Experimental results

Experiments find that GdS has a Curie-Weiss temperature of -98 K.
Experiment gives NdMn4Al8 (I4/mmm, ThMn12 type) a Curie-Weiss temperature of -8 K.